Experimental results

composition, source, unit cell
"LiMg0.5Ti1.5O4 (spinel, with cation-ordering superstructure)", measured, a = 8.37 Å
PuI3 (PuBr3 type), measured, "a = 14.01 Å, b = 4.3 Å, c = 9.91 Å"
Pb5Bi12Se23 (monoclinic), measured, c = 21.49 Å
LiOH (tetragonal), measured, "a = 3.56 Å, c = 4.35 Å"
"Mg3As2 (P-3m1, hexagonal high-temperature modification)", measured, "a = 4.26 Å, c = 6.74 Å"
"Ca12(Co4B4)11 (polycrystal, Gd1+xFe4B4 type)", measured, a = 6.99 Å
AlCl3(H2O)6 (hexagonal), measured, "a = 11.83 Å, c = 11.89 Å"
CePO4 (monazite), measured, "a = 6.76 Å, b = 7 Å, c = 6.44 Å"
"FeTiO3 (R3c, LiNbO3-type, natural grains in shocked meteorite)", measured, "a = 5.12 Å, c = 13.73 Å"
Tl2SiS3 (triclinic), measured, a = 6.69 Å
"PbS2 (P-3m1, CdI2 type (C6), synthesized under high pressure)", measured, "a = 3.89 Å, c = 5.91 Å"
CuPb13Sb7S24 (orthorhombic), measured, "a = 24.05 Å, b = 4.13 Å, c = 11.34 Å"
"RbU2(PO4)3 (R-3c, powder, NZP type (β), rhombohedral)", measured, "a = 9.06 Å, c = 25.6 Å"
"KO2 (I4/mmm, low-temperature, CaC2 type, larger face-centred tetragonal cell)", measured, a = 5.7 Å
"CuCr2Se4 (Fd-3m, spinel)", measured, a = 10.34 Å
"CuAu (h1, orthorhombic long-period superstructure)", measured, "a = 3.96 Å, b = 39.74 Å, c = 3.69 Å"
"Pd2In3 (P-3m1, D5_13)", measured, "a = 4.52 Å, c = 5.49 Å"
"U3O8 (α, orthorhombic, C2mm setting, 298 K)", measured, "a = 6.72 Å, b = 11.96 Å, c = 4.15 Å"
"NdRe2 (P63/mmc, MgZn2 type (C14))", measured, "a = 5.36 Å, c = 8.77 Å"
"Ca5(PO4)3(OH) (P63/m, powder, hydroxyapatite, precipitated, dried at 110 C, not calcined)", measured, "a = 9.43 Å, c = 6.88 Å"
GaSe (P63/mmc), measured, "a = 3.75 Å, c = 15.91 Å"
Mn2Ca(BeSiO4)3 (trimerite), measured, b = 7.6 Å
Rb(UO2)(HPO4)(H2PO3)(H2O)3, measured, "a = 8.59 Å, b = 10.28 Å, c = 13.23 Å"
K2TaF7 (monoclinic), measured, "a = 5.85 Å, b = 12.67 Å, c = 8.5 Å"
"Mo5Si3 (P63/mcm, D8_8)", measured, "a = 7.28 Å, c = 5 Å"
"Nd1.85Ba1.15Cu3O7 (orthorhombic Nd123 solid solution, as-grown, oxygen content nominal)", measured, b = 3.86 Å
"TiO2 (TiO2-II, 298 K)", measured, c = 4.94 Å
"InAs (F-43m, sphalerite, 298 K)", measured, a = 6.06 Å
"Cu5FeS4 (bornite, cubic, metastable phase)", measured, a = 10.94 Å
Ho0.05Ta0.15W0.85O3 (orthorhombic perovskite), measured, "a = 5.29 Å, b = 5.37 Å, c = 3.77 Å"
Mn13Al4Sb2Si2O28 (katoptrite), measured, "a = 5.62 Å, b = 23.02 Å"
"MoFe (P42/mnm, sigma (D8b))", measured, "a = 9.19 Å, c = 4.81 Å"